Reported measurements

composition	Poisson's ratio (experimental)
Si3N4 (ceramic, hot-pressed with Y2O3 sintering aid, 298 K)	0.27
Au (polycrystal, drawn rod)	0.42